Measured properties

Task: give the experimental result for HoAs.
Answer: Curie-Weiss temperature 1 K